Measured properties

KVO3 (along c) by measurement -> static permittivity 9.5
La0.5Ca0.5Mg0.25Ti0.75O3 (ceramic, microwave frequency) by measurement -> static permittivity 43